With a forbidden gap of 2.2 eV, GaP0.8As0.2 is a semiconductor. What is the forbidden gap of FeAs2? It is 0.2 eV.